By experiment, one obtains for GaAs (F-43m, zinc blende, 300 K) a zone-centre LO phonon of 36.3 meV.
By experiment, one obtains for AlSb (p-type, 300 K) a zone-centre LO phonon of 42.1 meV.
By experiment, one obtains for AlN (hexagonal, E1) a zone-centre LO phonon of 113.2 meV.
Measurements on Si (p-type, heavily B-doped, 1.5 K) yield a zone-centre LO phonon of 64.2 meV.
Measurements on Ga0.40In0.60P0.15As0.85 (F-43m, zincblende, LO2 mode of alloy) yield a zone-centre LO phonon of 33 meV.
By experiment, one obtains for GaSb (F-43m, zincblende, 300 K) a zone-centre LO phonon of 28.8 meV.
By experiment, one obtains for CdSe (mode labelled Gamma15) a zone-centre LO phonon of 25.7 meV.
Measurements on Ga0.47Al0.53As (GaAs-like mode, 300 K) yield a zone-centre LO phonon of 33.48 meV.
By experiment, one obtains for GaN (P63mc, wurtzite, 300 K) a zone-centre LO phonon of 91.2 meV.
Measurements on ZnTe (300 K) yield a zone-centre LO phonon of 25.5 meV.
By experiment, one obtains for Ga0.52In0.48As (InAs-like mode) a zone-centre LO phonon of 28.9 meV.
By experiment, one obtains for InSb (4 to 77 K) a zone-centre LO phonon of 24.2 meV.